Experimental results

composition & method & magnetic anisotropy constant [MJ/m³] \\
\hline
Ni (K1, with K2 taken as 0, 298 K) & experiment & -0.00512 \\
Fe0.35Ni0.65 (fcc, K1; nominal composition, 571 K) & experiment & 0.00096 \\